[experimental] CaS (oldhamite, 298.15 K): standard entropy = 56 J/(mol K)
[experimental] AlCl3 (298 K): standard entropy = 110 J/(mol K)
[experimental] NiCl2 (trigonal, 298 K): standard entropy = 98 J/(mol K)
[experimental] Cu2S (298 K): standard entropy = 117 J/(mol K)
[experimental] CsCl (298 K): standard entropy = 101 J/(mol K)
[experimental] Zr (P63/mmc, alpha, hcp, 298 K): standard entropy = 39 J/(mol K)
[experimental] Cu (298 K): standard entropy = 33 J/(mol K)
[experimental] TiC (298 K): standard entropy = 24 J/(mol K)
[experimental] Bi2O3 (monoclinic, 298 K): standard entropy = 152 J/(mol K)
[experimental] NH4Al(SO4)2: standard entropy = 216 J/(mol K)
[experimental] OsF6 (298 K): standard entropy = 246 J/(mol K)
[experimental] BeCl2 (298.15 K): standard entropy = 83 J/(mol K)
[experimental] KMg3AlSi3O10(OH)2 (phlogopite, adjusted for consistency with phase equilibria, 298 K): standard entropy = 334 J/(mol K)
[experimental] Be (298 K): standard entropy = 9.5 J/(mol K)
[experimental] Al2O3 (α-corundum, 298.15 K): standard entropy = 51 J/(mol K)
[experimental] Tl2WO4 (298 K): standard entropy = 238 J/(mol K)
[experimental] SiC (298.15 K): standard entropy = 17 J/(mol K)
[experimental] ZnSO4 (298 K): standard entropy = 110 J/(mol K)
[experimental] Na3PO4 (298 K): standard entropy = 174 J/(mol K)
[experimental] Sn (α, cubic): standard entropy = 44 J/(mol K)
[experimental] Ca3Si2O7 (298 K): standard entropy = 211 J/(mol K)
[experimental] TlSe (298 K): standard entropy = 103 J/(mol K)
[experimental] Al2Se3 (Cc, monoclinic, 298.15 K): standard entropy = 155 J/(mol K)
[experimental] CaSO4 (insoluble form, 298 K): standard entropy = 107 J/(mol K)
[experimental] As (298 K): standard entropy = 35 J/(mol K)
[experimental] Si (cubic): standard entropy = 19 J/(mol K)
[experimental] YH3 (hexagonal, 298 K): standard entropy = 42 J/(mol K)
[experimental] FeCr2O4 (Fd-3m, spinel, 298 K): standard entropy = 147 J/(mol K)
[experimental] MgO (298 K): standard entropy = 27 J/(mol K)
[experimental] MgSO4(H2O)7 (298.15 K): standard entropy = 372 J/(mol K)
[experimental] NaCl (Fm-3m, B1, 298 K): standard entropy = 72 J/(mol K)
[experimental] CuCr2O4 (tetragonal, 298 K): standard entropy = 130 J/(mol K)